compound, source, saturation moment per atom [μB]
"CoFe2O4 (film, spinel, 180 nm continuous film, in the basal plane, 10 K)", lab-measured, 0.32
"Ni0.618Ti0.078Fe2.304O4 (Fd-3m, spinel, 10 K)", lab-measured, 0.35
"CuFe2O4 (Fd-3m, spinel, depends on quenching temperature)", lab-measured, 0.2
"HoFeAl (P63/mmc, MgZn2 type)", lab-measured, 2.7